Reported measurements

Measurements on CuInSe2 yield a band gap of 1.0 eV.
Measurements on Al0.25Ga0.25In0.5P (disordered alloy, at direct-indirect crossover composition) yield a band gap of 2.25 eV.
By experiment, one obtains for Mg2SiO4 (forsterite, olivine, approximate) a band gap of 8.8 eV.
Measurements on AlAs (indirect, X valley, recommended value) yield a band gap of 2.16 eV.
Measurements on SiC (α, indirect, 0 K) yield a band gap of 3.03 eV.
By experiment, one obtains for (In0.74Ga0.26)2O3 (film, PLD film) a band gap of 4.05 eV.
By experiment, one obtains for ZnTe (light absorber layer in ZnO/ZnTe/CdTe photocathode) a band gap of 2.14 eV.
Measurements on HgI2 (exciton series limit, E perpendicular to c, exciton absorption series, 4.2 K) yield a band gap of 2.37 eV.
By experiment, one obtains for AlAs (F-43m, zincblende, indirect, minimum at X, 300 K) a band gap of 2.15 eV.
Measurements on CdIn2Se4 (P-42m, pseudocubic, indirect, optical, 300 K) yield a band gap of 1.61 eV.
Measurements on NaCl (at zone centre, hydrogenic extrapolation of exciton lines, exciton series limit, 10 K) yield a band gap of 8.77 eV.
By experiment, one obtains for Bi2Te3 (rhombohedral, approximate) a band gap of 0.15 eV.
By experiment, one obtains for HgTlS2 (from photoconductivity spectral maximum, photoconductivity, 300 K) a band gap of 1.25 eV.
By experiment, one obtains for TiO2 a band gap of 3.22 eV.
By experiment, one obtains for Zn3GaInS6 (hexagonal) a band gap of 3.26 eV.
Measurements on CuCl (F-43m, sphalerite, direct, 298 K) yield a band gap of 3.4 eV.
Measurements on Hg4InAs2.5Br3.5 (hexagonal) yield a band gap of 1.71 eV.
Measurements on Si (indirect, optical absorption, 415 K) yield a band gap of 1.08 eV.
By experiment, one obtains for Bi4Ti3O12 a band gap of 3.1 eV.
Measurements on ZnS (F-43m, β, zincblende) yield a band gap of 3.84 eV.
Measurements on SiC (P63mc, 6H, exciton energy gap, exciton binding energy not added, 4.2 K) yield a band gap of 3.02 eV.
Measurements on CdSe (direct, bulk) yield a band gap of 1.84 eV.
Measurements on PbS (295 K) yield a band gap of 0.43 eV.
Measurements on ZnSb (orthorhombic, indirect, approximate, from absorption threshold, optical absorption) yield a band gap of 0.61 eV.
Measurements on WSe2 (multilayer, approximate) yield a band gap of 1.2 eV.
By experiment, one obtains for Kr (Fm-3m, fcc) a band gap of 11.6 eV.
By experiment, one obtains for HfO2 (film, CVD film from nitrato precursor) a band gap of 5.6 eV.
By experiment, one obtains for In2Se3 a band gap of 1.3 eV.
By experiment, one obtains for GaAs (F-43m, zincblende, direct, 300 K) a band gap of 1.43 eV.
By experiment, one obtains for GaAs0.6P0.4 (direct) a band gap of 1.92 eV.
By experiment, one obtains for GaAs (near 0 K, 0 K) a band gap of 1.52 eV.
Measurements on Cu2Se yield a band gap of 1.23 eV.